Measured properties

[experimental] Si (Fd-3m, diamond, 298 to 1273 K): linear thermal expansion coefficient = 3.9 10⁻⁶/K
[experimental] CaMoO3 (perovskite, oxygen-deficient, in air, N2 or H2, 300 to 1273 K): linear thermal expansion coefficient = 11 10⁻⁶/K
[experimental] TiC (ceramic, mean up to this temperature): linear thermal expansion coefficient = 7.7 10⁻⁶/K
[experimental] Ir (323 K): linear thermal expansion coefficient = 7.1 10⁻⁶/K
[experimental] Si (Fd-3m, diamond cubic, 298 K): linear thermal expansion coefficient = 2.6 10⁻⁶/K
[experimental] Au (cold worked): linear thermal expansion coefficient = 14 10⁻⁶/K
[experimental] ZnSe (800 K): linear thermal expansion coefficient = 11 10⁻⁶/K
[experimental] Ti (polycrystal, 99.4 wt.% purity, mean over wide range, 293 to 1473 K): linear thermal expansion coefficient = 11 10⁻⁶/K
[experimental] Co (P63/mmc, hcp): linear thermal expansion coefficient = 12 10⁻⁶/K
[experimental] S: linear thermal expansion coefficient = 74 10⁻⁶/K
[experimental] Pb (Fm-3m, fcc, 99.94% Pb, copper-bearing, 273 to 373 K): linear thermal expansion coefficient = 30 10⁻⁶/K
[experimental] Be (800 K): linear thermal expansion coefficient = 19 10⁻⁶/K